Measured properties

In the laboratory, SiC (approximate value, abrasive grain) shows a Vickers hardness of 2600 kgf/mm².

According to lab measurements, Al2O3 (ceramic, 99.7% alumina, 5 kg load) has a Vickers hardness of 1373 kgf/mm².

In the laboratory, OsB2 (Pmmn, (001) face, RuB2 type, approximate, load 60-80 g) shows a Vickers hardness of 3600 kgf/mm².

In the laboratory, SiC shows a Vickers hardness of 2600 kgf/mm².

According to lab measurements, ZrC has a Vickers hardness of 2930 kgf/mm².

In the laboratory, WC shows a Vickers hardness of 2600 kgf/mm².

In the laboratory, Mo0.9477Os0.0523 (411 K) shows a Vickers hardness of 297 kgf/mm².

According to lab measurements, Au (fcc, annealed) has a Vickers hardness of 20 kgf/mm².

In the laboratory, Ag0.942Pt0.058 (10 wt% Pt, annealed) shows a Vickers hardness of 40 kgf/mm².

In the laboratory, Al2O3 (film, plasma-sprayed coating, some porosity, 0.2 kgf load) shows a Vickers hardness of 780 kgf/mm².

In the laboratory, Al2O3 (ceramic, 99.5% pure, typical value, density 3.87 g/cm3) shows a Vickers hardness of 1800 kgf/mm².

In the laboratory, Fe2O3 (polycrystal, α) shows a Vickers hardness of 755 kgf/mm².

According to lab measurements, ZnMn3O7(H2O)3 (chalcophanite, natural mineral, mean, isotropic sections) has a Vickers hardness of 133 kgf/mm².

According to lab measurements, Mo0.657W0.343 (50 wt% W, as cast, 298 K) has a Vickers hardness of 232 kgf/mm².

In the laboratory, Fe (natural mineral iron) shows a Vickers hardness of 160 kgf/mm².

In the laboratory, Co (P63/mmc, hcp, 293 K) shows a Vickers hardness of 225 kgf/mm².

In the laboratory, AlN shows a Vickers hardness of 1230 kgf/mm².

According to lab measurements, Pd11Sb2As2 (Fd-3m, isomertieite, 100 g load, average) has a Vickers hardness of 592 kgf/mm².

According to lab measurements, TiZrHfSc (hcp) has a Vickers hardness of 233 kgf/mm².

According to lab measurements, Tb ((0001) face) has a Vickers hardness of 80 kgf/mm².

According to lab measurements, Dy has a Vickers hardness of 42 kgf/mm².

According to lab measurements, WC (microhardness, 50 g load) has a Vickers hardness of 2400 kgf/mm².

In the laboratory, SiC (HV1, mean value) shows a Vickers hardness of 3500 kgf/mm².

According to lab measurements, TiN (film, HV0.02, CVD layer on S6-5-2 steel) has a Vickers hardness of 1815 kgf/mm².